[experimental] PbI2 (in the basal plane): electronic permittivity = 6.1
[experimental] ZrO2 (from refractive index squared): electronic permittivity = 4.8